Band-gap energy
- BaPb0.75Bi0.25O3: 0 eV
- barium digermanide (BaGe2): 1.0 eV